Values from experiment

Task: give the experimental result for Mn(NH4)2(SO4)2(H2O)6 (first principal value, monoclinic crystal).
Answer: static permittivity 6.83

Task: give the experimental result for CdTe (at 10 kHz, 77 K).
Answer: static permittivity 9.65

Task: give the experimental result for Ba3La2Ti2Nb2O15 (ceramic, microwave frequency).
Answer: static permittivity 51.5

Task: give the experimental result for Pb0.924La0.076Zr0.7Ti0.3O3 (ceramic).
Answer: static permittivity 4940

Task: give the experimental result for Ca(Li0.3333Nb0.6667)0.95Zr0.05O3 (ceramic, orthorhombic perovskite, at microwave frequency, oxygen-deficient O3-delta, sintered at 1150 C).
Answer: static permittivity 28.5

Q: What static permittivity has been measured for Ba4.158Sr0.042Sm9.2Ti18O54 (ceramic, microwave frequency)?
A: 80.

Q: What static permittivity has been measured for Mg2Ge (Fm-3m)?
A: 21.7.

Task: give the experimental result for AgBr.
Answer: static permittivity 12.4

Q: What static permittivity has been measured for BaTiO3 (non-ferroelectric form, 293 K)?
A: 60.

Task: give the experimental result for Na0.85Bi0.15Nb0.8995Zn0.1005O3 (ceramic).
Answer: static permittivity 1050

Task: give the experimental result for Sr2InNbO6 (ceramic, microwave frequency).
Answer: static permittivity 26

Q: What static permittivity has been measured for C (diamond)?
A: 5.66.